Table 4. Band gap of some solids
Material	E_g (eV)
Ca₃Ir₄Ge₁₃	0
Ca₅In₂Sb₆	0.64